{"formula": "Mg0.7Mn0.3Fe2O4", "source": "experimental", "unit cell": "a = 8.4 Å"}
{"formula": "Cr2Ti (cF24)", "source": "experimental", "unit cell": "a = 6.94 Å"}